The accepted value for the band gap of Zn₃Pb₃TeP₂O₁₄ is 4.9 eV.

MgTe is known to have a band gap of approximately 3.5 eV.